Reported measurements

By experiment, one obtains for ZnSe (donor (0/+), substitutional on cation site, for Fe) a defect level above the valence band of 1.2 eV.
By experiment, one obtains for Si (double acceptor, 0/- transition, Si site, for Zn) a defect level above the valence band of 0.33 eV.
By experiment, one obtains for ZnSe (acceptor, approximate, for A-center (Zn vacancy-donor pair)) a defect level above the valence band of 0.6 eV.
Measurements on GaAs (acceptor, Ga site, for Mn) yield a defect level above the valence band of 0.11 eV.
By experiment, one obtains for Ge (donor, positive ion state (A+), for Au) a defect level above the valence band of 0.05 eV.
Measurements on Ge (substitutional, single acceptor 0/-, p-type Ge, apparent activation energy, for Ni) yield a defect level above the valence band of 0.22 eV.
Measurements on Si (donor, activation energy, B-doped Si, for CrB pair) yield a defect level above the valence band of 0.28 eV.
Measurements on GaP (deep acceptor, Fe3+ (3d5) to Fe2+ (3d6), Ga site, optical threshold, for Fe) yield a defect level above the valence band of 0.7 eV.
By experiment, one obtains for GaAs (F-43m, zincblende, acceptor, for Cd) a defect level above the valence band of 0.03 eV.
By experiment, one obtains for CdTe (acceptor, presumed Bi on Te site, for Bi) a defect level above the valence band of 0.3 eV.
By experiment, one obtains for Si (acceptor, for Cu) a defect level above the valence band of 0.23 eV.
Measurements on Si (for interstitial Cu-substitutional B pair) yield a defect level above the valence band of 0.22 eV.
Measurements on Ge (substitutional acceptor, 0/-, for Cu) yield a defect level above the valence band of 0.04 eV.
By experiment, one obtains for GaN (wurtzite, acceptor, estimated from photoluminescence, for Mg) a defect level above the valence band of 0.25 eV.
By experiment, one obtains for GaP (acceptor, neutral to singly ionized, substitutional metal site, for Co) a defect level above the valence band of 0.41 eV.
Measurements on Ge (lowest acceptor level, for Au) yield a defect level above the valence band of 0.15 eV.
Measurements on GaAs (HL1 level, thermal emission activation energy, for Cr) yield a defect level above the valence band of 0.89 eV.
By experiment, one obtains for SiC (3e+17 carriers per cm³, acceptor, for Be, 100 to 400 K) a defect level above the valence band of 0.6 eV.
By experiment, one obtains for Ge (half-filled dislocation band, plastically deformed p-type, for dislocation) a defect level above the valence band of 0.09 eV.
Measurements on Si (extended defect in ion-implanted Si, for {113} extended interstitial defect) yield a defect level above the valence band of 0.5 eV.
By experiment, one obtains for Si (interstitial, for Ti) a defect level above the valence band of 0.27 eV.
Measurements on Si (donor, (0/+), for divacancy) yield a defect level above the valence band of 0.2 eV.
By experiment, one obtains for GaP (second acceptor level, Ni2+/Ni+, Ga site, optical, for Ni) a defect level above the valence band of 1.6 eV.
Measurements on TiO2 (P42/mnm, rutile, acceptor-side deep level, approximate, tentative assignment to Ti vacancy, slightly oxidized sample, for Ti vacancy) yield a defect level above the valence band of 1.2 eV.
By experiment, one obtains for Si (acceptor, shallow, for Ga) a defect level above the valence band of 0.074 eV.
Measurements on Si (hole-emission deep level, for C interstitial) yield a defect level above the valence band of 0.27 eV.
By experiment, one obtains for ZnS (donor (0/+), substitutional on cation site, for Cr) a defect level above the valence band of 1.7 eV.
By experiment, one obtains for Si (acceptor, gamma-irradiated, for phosphorus-two vacancy complex (PV2)) a defect level above the valence band of 0.35 eV.
Measurements on CdTe (donor (0/+), substitutional on cation site, for V) yield a defect level above the valence band of 0.74 eV.
By experiment, one obtains for SiC (R3m, 15R, acceptor, one of inequivalent lattice sites, for Ga) a defect level above the valence band of 0.3 eV.
Measurements on Si (interstitial iron-boron acceptor pair, for Fe-B pair) yield a defect level above the valence band of 0.1 eV.
Measurements on CdTe (deep level in Cu-doped material, for Cu) yield a defect level above the valence band of 0.15 eV.